CaS (Eg = 4.4 eV) is a wide-gap material. It takes 1.0 eV to lift an electron across the bandgap of CaB6.